Experimental results

composition	density (experimental) [g/cm³]
HgAl2Te4 (chalcopyrite type, tetragonal)	5.8
SbI3 (trigonal, specific gravity, 297 K)	4.8
Cu(UO2)2(PO4)2(H2O)8 (metatorbernite, artificial, from heated torbernite)	3.7
Au2Se3 (amorphous)	4.7
Ca2Al(OH)6Cl(H2O)2 (R-3c, Friedel's salt)	2.1
Fe2O3 (R-3c, haematite, 296 K)	5.3
V5Si3	5.3
P (Hittorf (violet), monoclinic)	2.4